| compound | Schottky barrier for electrons [eV], experimental |
|---|---|
| GaAs ((100) face, n-type, CE surface, with Al, 300 K) | 0.83 |